## Rb2TbO3 (orthorhombic)
Experimental results
unit cell: a = 10.9 Å, b = 7.29 Å, c = 6.13 Å

## CdRbP3O9 (benitoite type)
Experimental results
unit cell: a = 6.858 Å, c = 10.211 Å

## CuAu (tetragonal, ordered)
Experimental results
unit cell: a = 3.98 Å

## Y2BeO4
Experimental results
unit cell: a = 3.532 Å, b = 9.899 Å, c = 10.4 Å

## Ba3Zn2Fe24O41 (P63/mmc, Z-type hexagonal ferrite (Zn2Z))
Experimental results
unit cell: a = 5.88 Å, c = 52.3 Å

## Na2CrO4(H2O)10
Experimental results
unit cell: a = 11.6 Å, b = 10.55 Å, c = 12.99 Å

## Ir5Mg2SiB2 (P4/mbm)
Experimental results
unit cell: a = 9.317 Å, c = 2.894 Å

## KHF2 (tetragonal)
Experimental results
unit cell: a = 5.681 Å, c = 6.824 Å

## Sr(In0.67Re0.33)O3 (Fm-3m, (NH4)3FeF6 structure, ordered perovskite)
Experimental results
unit cell: a = 8.297 Å

## Mn11Si19 (P-4n2)
Experimental results
unit cell: a = 5.52 Å, c = 48.2 Å

## Cu2Ge0.85Se3 (monoclinic)
Experimental results
unit cell: a = 5.512 Å, b = 5.598 Å, c = 5.486 Å

## Tb (α' (α'Dy type), low-temperature phase, below -53 C)
Experimental results
unit cell: a = 3.605 Å, b = 6.244 Å, c = 5.706 Å

## Cu2ZnGeS4 (tetragonal)
Experimental results
unit cell: a = 5.345 Å

## PbMoO4 (I41/a)
Experimental results
unit cell: a = 5.41 Å, c = 12.08 Å

## Ca5Hg3 (I4/mcm, Cr5B3 type)
Experimental results
unit cell: a = 8.183 Å, c = 14.7 Å

## Zr0.97Er0.06O2.03 (ceramic, tetragonal, fluorite-type face-centred cell)
Experimental results
unit cell: a = 5.085 Å, c = 5.161 Å

## Ag1.55Cu0.45S (cubic (II), 389 K)
Experimental results
unit cell: a = 4.825 Å

## K2MoCl6 (Fm-3m, K2PtCl6 type)
Experimental results
unit cell: a = 9.85 Å

## HfO2 (monoclinic baddeleyite, 298 K)
Experimental results
unit cell: a = 5.118 Å, b = 5.186 Å, c = 5.284 Å

## Ca9BaO(PO4)6 (P63/m, H5_7 type)
Experimental results
unit cell: a = 9.45 Å, c = 6.89 Å

## VO2 (monoclinic, 298 K)
Experimental results
unit cell: a = 5.752 Å, c = 5.383 Å

## KPt4Si4 (I4/mcm, tetragonal)
Experimental results
unit cell: a = 8.373 Å, c = 4.592 Å

## Ga2O3 (P63mc, ε (hexagonal))
Experimental results
unit cell: a = 2.9 Å, c = 9.25 Å

## Kr (Fm-3m, fcc, 89 K)
Experimental results
unit cell: a = 5.709 Å

## V4C3 (face-centred cubic)
Experimental results
unit cell: a = 4.16 Å

## Hf5Sb3Zn (P63/mcm, Hf5Sn3Cu type)
Experimental results
unit cell: a = 8.514 Å, c = 5.747 Å

## Ba (Im-3m, bcc)
Experimental results
unit cell: a = 5.015 Å

## Mn2P2O7 (powder, monoclinic)
Experimental results
unit cell: a = 6.64 Å, b = 8.58 Å, c = 4.54 Å

## Li2B4O7 (I41cd, diomignite)
Experimental results
unit cell: a = 9.47 Å, c = 10.279 Å

## O2 (γ-O, stable above 43.6 K)
Experimental results
unit cell: a = 6.83 Å

## TiO2 (P42/mnm, rutile type)
Experimental results
unit cell: a = 4.6 Å, c = 2.94 Å

## Sc2O3 (Ia-3, D5_3 (bixbyite type))
Experimental results
unit cell: a = 9.81 Å